| composition | superconducting temperature [K], experimental |
|---|---|
| In (face-centered tetragonal) | 3.407 |
| Tl2Ba2CaCu2O8 (2212, approximate) | 115 |
| Tl (hcp) | 2.33 |
| YBa2Cu3O6.5 (oxygen content inferred from lattice parameters) | 50 |
| V0.5Ti0.45Mo0.05 (β, bcc) | 6.9 |
| SrPd2Sb2 (P4/nmm, polycrystal, CaBe2Ge2 type, low-Tc superconducting phase of the CaBe2Ge2-type polymorph) | 1.4 |
| Tl0.5Pb0.5Sr2CuO5 (approximate maximum value) | 40 |
| Mo64Ru16P20 (amorphous, liquid-quenched) | 7.31 |
| Ba8Si46 (type-I clathrate) | 8 |
| UCoGe (approximate value, coexists with ferromagnetism) | 0.5 |
| Tl2Ba2CaCu2O8 (Tl-2212, self-flux grown, nominal oxygen content) | 110 |
| TiO (Fm-3m, B1, stoichiometric, 15% vacancies on both sublattices) | 0.7 |